[experimental] Si (n-type, with Au, 300 K): Schottky barrier for electrons = 0.81 eV
[experimental] SiO2 (amorphous, film, metal Fermi level to SiO2 conduction band edge, with Ni): Schottky barrier for electrons = 3.65 eV
[experimental] Si (n-type, with WSi2): Schottky barrier for electrons = 0.65 eV
[experimental] Si (n-type Si, contact is silicide formed by reaction of the metal, with Dy): Schottky barrier for electrons = 0.37 eV
[experimental] SiC (P63mc, film, (0001) face, 4H, n-type, as deposited, with Pt): Schottky barrier for electrons = 1.817 eV
[experimental] GaAs (n-type, typical value, with Ag): Schottky barrier for electrons = 0.88 eV
[experimental] GaP (with Ag, 300 K): Schottky barrier for electrons = 1.2 eV
[experimental] Ge (n-type, with W, 300 K): Schottky barrier for electrons = 0.48 eV
[experimental] CdS (n-type, with Pt): Schottky barrier for electrons = 1.1 eV
[experimental] Si (n-type; contact is a silicide of the listed metal, with Zr): Schottky barrier for electrons = 0.55 eV
[experimental] SiO2 (amorphous, film, metal Fermi level to oxide conduction band edge, with Ag): Schottky barrier for electrons = 4.2 eV
[experimental] Si (n-type, ideality factor 1.11, with Au, 290 K): Schottky barrier for electrons = 0.798 eV
[experimental] GaAs (n-type, vacuum-cleaved surface, with Al, 300 K): Schottky barrier for electrons = 0.8 eV
[experimental] GaAs (n-type, after 800 C 10 s anneal, with TiN): Schottky barrier for electrons = 0.8 eV
[experimental] GaAs ((100) face, sputtered and/or annealed clean surface, with Ir): Schottky barrier for electrons = 0.75 eV
[experimental] Si ((111) face, intimate contact on vacuum-cleaved surface, with Ni): Schottky barrier for electrons = 0.59 eV